Experimental results

Co2MnAl (Fm-3m, L2_1) by measurement -> Curie temperature 697 K
Cr3Te4 by measurement -> Curie temperature 300 K